[measured] C (at 396.9 nm, diamond): refractive index = 2.4653
[measured] CaCu(AsO4)(OH) (at 589 nm, conichalcite, natural sample from Guchab, least principal value): refractive index = 1.78
[measured] LiTaO3 (at 700 nm, in the basal plane): refractive index = 2.1652
[measured] Mg3Al2(SiO4)3 (at 589 nm, pyrope): refractive index = 1.702
[measured] AlAs (F-43m, sphalerite, far infrared, below TO phonon (static), 298 K): refractive index = 3.2
[measured] MnSO4(H2O) (at 589 nm, szmikite): refractive index = 1.562
[measured] In0.53Al0.11Ga0.36As (film, at 632.8 nm): refractive index = 3.876
[measured] CaWO4 (I41/a, at 589 nm, scheelite, along c): refractive index = 1.9375
[measured] Al(OH)3 (bayerite, average index): refractive index = 1.58
[measured] MnOOH (at 589 nm, manganite): refractive index = 2.24
[measured] LiYF4 (I41/a, at 1000 nm, in the basal plane): refractive index = 1.45
[measured] Al2O3 (R-3c, ruby, lightly Cr-doped, along c): refractive index = 1.755